Experimental results

Measurements on Co(NH3)5(H2O)(SO4)Br (K2PtCl6 type) yield a unit cell of a = 10.45 Å. Measurements on Fe2SiO4 (fayalite) yield a unit cell of a = 4.83 Å, b = 10.49 Å, c = 6.1 Å. Measurements on La4NiS7 (tetragonal K2NiF4 type, subcell; superstructure has 4a) yield a unit cell of a = 4.081 Å. By experiment, one obtains for Si3N4 (β, 0 °C value from fit to 20-1000 °C data, 273 K) a unit cell of a = 7.6 Å, c = 2.906 Å. By experiment, one obtains for Tb (P63/mmc, hcp, 298 K) a unit cell of a = 3.606 Å, c = 5.708 Å. By experiment, one obtains for Nd1.1Fe2Co2B4 ((Fe,Co)-B sublattice subcell of composite structure, 298 K) a unit cell of c = 3.843 Å. Measurements on C (diamond, 298 K) yield a unit cell of a = 3.57 Å. By experiment, one obtains for Mn0.5Fe2.15O3.3F0.7 (Fd-3m, spinel) a unit cell of a = 8.462 Å.